Values from experiment

LiCl (powder) by measurement -> heat of fusion 20 kJ/mol
Pd by measurement -> heat of fusion 17 kJ/mol
Ge (Fd-3m, diamond) by measurement -> heat of fusion 37 kJ/mol
K2SO4 (hexagonal) by measurement -> heat of fusion 38 kJ/mol